composition & method & cohesive energy [kJ/mol] \\
\hline
ZrC (Fm-3m, B1) & experiment & 1530 \\
Tc (enthalpy of atomisation at 298 K, 298 K) & experiment & 657 \\
Rb (standard enthalpy of atomisation, not 0 K energy) & experiment & 82 \\
Re (enthalpy of atomization at 25 C, 298 K) & experiment & 790 \\
La (standard enthalpy of atomization) & experiment & 431 \\
P (enthalpy of atomisation at 298 K, 298 K) & experiment & 316.5 \\
Mn (standard atomisation enthalpy) & experiment & 279 \\
Na (standard enthalpy of sublimation to atoms) & experiment & 108.4 \\
Rb (atomization enthalpy at 25 C, 298 K) & experiment & 80.9 \\
V (bcc) & experiment & 510.4 \\
V (standard enthalpy of atomisation from the element's standard state, not 0 K energy) & experiment & 517 \\
Pb (Fm-3m, fcc, sublimation enthalpy at 298 K, 298 K) & experiment & 195.2 \\
Ag (heat of sublimation) & experiment & 285 \\
Sr (atomization enthalpy at 298 K, 298 K) & experiment & 164 \\
Ge (standard enthalpy of atomization) & experiment & 372 \\
Pd (sublimation enthalpy) & experiment & 373 \\